Measured properties

Cr23C6 (ceramic, pressed and sintered, 293 K) by measurement -> thermal conductivity 18 W/(m K)
Si3N4 (ceramic, hot-pressed, porosity below 0.19%, 1473 K) by measurement -> thermal conductivity 14 W/(m K)
C (monolayer, graphene, suspended, CVD-grown, approximate, one-atom thickness assumed, in the basal plane, 600 K) by measurement -> thermal conductivity 1200 W/(m K)
LiSrAlF6 (P-31c, lightly Cr-doped, along c) by measurement -> thermal conductivity 3.3 W/(m K)
BeO (ceramic, purity above 99.5%, 1773 K) by measurement -> thermal conductivity 14 W/(m K)
SiO2 (quartz, in the basal plane, 373 K) by measurement -> thermal conductivity 5.577 W/(m K)
Y3Al5O12 (ceramic, garnet, Nd-doped, coarse-grained, 298 K) by measurement -> thermal conductivity 10.2 W/(m K)
Si3N4 (ceramic, hexagonal) by measurement -> thermal conductivity 9.46 W/(m K)
TiN (Fm-3m, NaCl type) by measurement -> thermal conductivity 12.6 W/(m K)
KH2PO4 (in the basal plane, 319 K) by measurement -> thermal conductivity 1.34 W/(m K)
C (diamond, 373 K) by measurement -> thermal conductivity 2000 W/(m K)
Ga2O3 (β, Mg doped, insulating, along [001], 298 K) by measurement -> thermal conductivity 21 W/(m K)
MgAl2O4 (Fd-3m, spinel, 0% porosity, 873 K) by measurement -> thermal conductivity 7.95 W/(m K)
Bi0.5Sb1.5Te3 (p-type, with 1.75% Se added, 298 K) by measurement -> thermal conductivity 1.27 W/(m K)
Be (grade I-220-H, 298 K) by measurement -> thermal conductivity 216 W/(m K)
Al (873 K) by measurement -> thermal conductivity 215 W/(m K)
C (Fd-3m, diamond, natural, 298 K) by measurement -> thermal conductivity 2000 W/(m K)
H2 (solid, para-hydrogen, 13.803 K) by measurement -> thermal conductivity 0.9 W/(m K)
ZrO2 (ceramic, typical structural ceramic, 298 K) by measurement -> thermal conductivity 2 W/(m K)
Mg by measurement -> thermal conductivity 144 W/(m K)
Mo (173 K) by measurement -> thermal conductivity 145 W/(m K)
CaO (at theoretical density, 873 K) by measurement -> thermal conductivity 8.28 W/(m K)
Si (film, single-crystal SOI layer, 0.42 um thick, undoped, 300 K) by measurement -> thermal conductivity 88 W/(m K)
Cu (311 K) by measurement -> thermal conductivity 382 W/(m K)